Values from experiment

formula	zone-centre LO phonon (experimental) [meV]
Ga0.92Al0.08As (GaAs-like mode, 300 K)	36